Reported measurements

Sb (standard enthalpy of atomisation, 298 K) | experimental | cohesive energy 264 kJ/mol
Mn (enthalpy of atomisation) | experimental | cohesive energy 283.3 kJ/mol
Ta (enthalpy of atomization at 298 K, 298 K) | experimental | cohesive energy 782 kJ/mol
Ra (enthalpy of atomisation at 298 K, not 0 K, 298 K) | experimental | cohesive energy 159 kJ/mol
Tb (0 K) | experimental | cohesive energy 391 kJ/mol
In (standard enthalpy of atomisation at 298.15 K, 298 K) | experimental | cohesive energy 243.3 kJ/mol
Cu (standard enthalpy of atomization) | experimental | cohesive energy 337.4 kJ/mol
Ti (enthalpy of atomisation at 298.15 K, 298 K) | experimental | cohesive energy 467.97 kJ/mol
Cu (Fm-3m, fcc) | experimental | cohesive energy 338.29 kJ/mol
Cu (fcc) | experimental | cohesive energy 336 kJ/mol
W (enthalpy of atomisation) | experimental | cohesive energy 851 kJ/mol
Fe(OH)2 (298 K) | experimental | cohesive energy 1918.9 kJ/mol
Al (standard enthalpy of atomization, 298 K) | experimental | cohesive energy 330 kJ/mol
Fe (extrapolated to the melting point) | experimental | cohesive energy 367 kJ/mol
Os (standard enthalpy of atomization, 298 K) | experimental | cohesive energy 782 kJ/mol
La (enthalpy of atomization at 25 C, 298 K) | experimental | cohesive energy 431 kJ/mol